Researchers measured Mn2TiP12 and found that its unit cell is a = 16.058 Å, b = 5.794 Å, c = 10.636 Å. Researchers measured EuSO4 (powder) and found that its unit cell is a = 8.364 Å. Researchers measured Ca5(PO4)3F (P63/m, fluorapatite, flux-grown, near stoichiometric) and found that its unit cell is a = 9.364 Å, c = 6.89 Å. Researchers measured PuO (cubic) and found that its unit cell is a = 4.94 Å.